Experiments find that Ni (self-diffusion, for Ni) has a diffusion prefactor D0 of 1.3 cm²/s. Experiments find that Si0.95Ge0.05 (for Si, 1153 to 1523 K) has a diffusion prefactor D0 of 795 cm²/s. Experiment gives Ge (dilute, below 1200 K, for Li) a diffusion prefactor D0 of 0.0025 cm²/s. Experiment gives Nb (α, for H, 223 to 573 K) a diffusion prefactor D0 of 0.00054 cm²/s. Experiment gives PbTe (1e+17 carriers per cm³, p-type, for Te) a diffusion prefactor D0 of 2.7e-06 cm²/s. Experiment gives Nb0.03U0.97 (γ, intrinsic diffusion in alloy, approximate, for U, 966 to 1298 K) a diffusion prefactor D0 of 0.0038 cm²/s. Experiments find that CoFe (polycrystal, α, for Fe, 1068 to 1218 K) has a diffusion prefactor D0 of 0.25 cm²/s. Experiment gives Cu0.612Ni0.282Zn0.106 (polycrystal, for Zn, 1128 to 1313 K) a diffusion prefactor D0 of 1.4 cm²/s. Experiment gives Ti (polycrystal, β, 98.94% pure, for Mo, 1173 to 1373 K) a diffusion prefactor D0 of 0.00028 cm²/s. Experiments find that ZnS (P63mc, powder, wurtzite, reagent grade powder, 0.11 atm Zn vapor; crushed crystals differed markedly, for Zn, 993 to 1233 K) has a diffusion prefactor D0 of 4.5 cm²/s. Experiment gives Cr0.15Fe0.85 (polycrystal, for Cr) a diffusion prefactor D0 of 2 cm²/s. Experiment gives Al2O3 (for O, along normal to (1-102), 1858 to 2113 K) a diffusion prefactor D0 of 640000 cm²/s. Experiments find that Co (polycrystal, paramagnetic region, for Co, 1465 to 1570 K) has a diffusion prefactor D0 of 0.17 cm²/s. Experiment gives Si (for As) a diffusion prefactor D0 of 2.6 cm²/s. Experiment gives Ti (Im-3m, β, below about 1200 C, for U) a diffusion prefactor D0 of 0.002 cm²/s. Experiments find that Mn0.015Zr0.985 (polycrystal, for Mn, 1173 to 1473 K) has a diffusion prefactor D0 of 0.00046 cm²/s. Experiments find that Si (negative-vacancy component, scales with n/ni, for P) has a diffusion prefactor D0 of 4.4 cm²/s. Experiments find that ZnFe2O4 (spinel, for Zn) has a diffusion prefactor D0 of 880 cm²/s. Experiment gives Ge (for Al) a diffusion prefactor D0 of 1000 cm²/s. Experiments find that Fe (γ, approximate value, for Fe) has a diffusion prefactor D0 of 0.18 cm²/s. Experiments find that Fe (α, for C) has a diffusion prefactor D0 of 0.008 cm²/s. Experiments find that Al (for Au, 563 to 923 K) has a diffusion prefactor D0 of 2.2 cm²/s. Experiments find that Al0.469Ni0.531 (polycrystal, for Co, 1323 to 1623 K) has a diffusion prefactor D0 of 2.6 cm²/s. Experiments find that Ti (α, for U, 1020 to 1124 K) has a diffusion prefactor D0 of 4.1e-07 cm²/s. Experiment gives Si (intrinsic, for P, 1423 to 1623 K) a diffusion prefactor D0 of 0.074 cm²/s. Experiments find that W (Im-3m, bcc, lattice self-diffusion, for W) has a diffusion prefactor D0 of 1.9 cm²/s. Experiments find that Fe0.8025Cr0.1975 (polycrystal, α, paramagnetic, for Fe, 963 to 1098 K) has a diffusion prefactor D0 of 0.18 cm²/s. Experiment gives SiO2 (quartz, for Si, along c) a diffusion prefactor D0 of 0.064 cm²/s. Experiment gives Si (neutral vacancy component, for B) a diffusion prefactor D0 of 0.091 cm²/s. Experiments find that Ge (diamond, intrinsic, for Ge, 808 to 1177 K) has a diffusion prefactor D0 of 14 cm²/s. Experiment gives Si (for H, 393 to 1480 K) a diffusion prefactor D0 of 0.6 cm²/s. Experiments find that Si (for Ir, 1223 to 1523 K) has a diffusion prefactor D0 of 0.042 cm²/s.